Band-gap energy
- Sm₂CuO₄: 1.2 eV
- Be0.6Zn0.4O: 5.01 eV